formula	static permittivity (experimental)
Bi3.25Nd0.75Ti3O12 (highly c-axis oriented grains, metal organic solution decomposition)	156
LiF (Fm-3m, rock salt (NaCl type))	9
CdS (clamped, at 10 kHz, along c, 298 K)	9.5
Mg2SiO4 (forsterite, at 1 MHz)	6.3